Laboratory data

As measured, SrHPO4 (298 K) is found to have a standard entropy of 121 J/(mol K).
As measured, NH4Br (solid, 298 K) is found to have a standard entropy of 113 J/(mol K).
As measured, MnTe2 (298 K) is found to have a standard entropy of 145 J/(mol K).
MgSO3 (298.15 K) was studied experimentally, and its standard entropy equals 88 J/(mol K).
FeWO4 (monoclinic, 298 K) was studied experimentally, and its standard entropy equals 132 J/(mol K).
SnS (298 K) was studied experimentally, and its standard entropy equals 77 J/(mol K).
As measured, SiO2 (tridymite, 298 K) is found to have a standard entropy of 43 J/(mol K).
MgSiO3 (clinoenstatite, 298.15 K) was studied experimentally, and its standard entropy equals 68 J/(mol K).
As measured, SiO2 (coesite, 298 K) is found to have a standard entropy of 38 J/(mol K).
As measured, NaCN (Fm-3m, B1, 298 K) is found to have a standard entropy of 118 J/(mol K).
As measured, Ca3(PO4)2 (monoclinic) is found to have a standard entropy of 241 J/(mol K).
As measured, Tl6SeI4 (298 K) is found to have a standard entropy of 671 J/(mol K).
As measured, Ag (fcc, 298 K) is found to have a standard entropy of 43 J/(mol K).
As measured, (CdSO4)3(H2O)8 (monoclinic) is found to have a standard entropy of 689 J/(mol K).
NaAlSiO4 (nepheline, 298 K) was studied experimentally, and its standard entropy equals 124 J/(mol K).
LiCl(H2O) was studied experimentally, and its standard entropy equals 104 J/(mol K).